Measured properties

As measured, Th (Fm-3m, fcc, 298 K) is found to have a linear thermal expansion coefficient of 11.4 10⁻⁶/K.
Lu2(MoO4)3 (orthorhombic Sc2(WO4)3 type, along c, 298 to 1073 K) was studied experimentally, and its linear thermal expansion coefficient equals -7.75 10⁻⁶/K.
BN (ceramic, hot-pressed, density 2.12 g/cm3, may contain B2O3 flux, along parallel to pressing direction, 298 to 623 K) was studied experimentally, and its linear thermal expansion coefficient equals 10.15 10⁻⁶/K.
Nd2O3 (1400 K) was studied experimentally, and its linear thermal expansion coefficient equals 15.3 10⁻⁶/K.
NdNbO4 (fergusonite) was studied experimentally, and its linear thermal expansion coefficient equals 10.3 10⁻⁶/K.
As measured, NaAl11O17 (β-alumina, along a, 293 to 1178 K) is found to have a linear thermal expansion coefficient of 8 10⁻⁶/K.
Zr (100 K) was studied experimentally, and its linear thermal expansion coefficient equals 3.9 10⁻⁶/K.
As measured, Fe (polycrystal, 99.9+% ingot iron, 294 to 373 K) is found to have a linear thermal expansion coefficient of 11.7 10⁻⁶/K.
W (140 K) was studied experimentally, and its linear thermal expansion coefficient equals 3.4 10⁻⁶/K.
Al2O3 (1073 K) was studied experimentally, and its linear thermal expansion coefficient equals 8.53 10⁻⁶/K.
As measured, V (85 K) is found to have a linear thermal expansion coefficient of 4.11 10⁻⁶/K.
As measured, In0.998Pb0.002 (in the basal plane, 300 K) is found to have a linear thermal expansion coefficient of 59.2 10⁻⁶/K.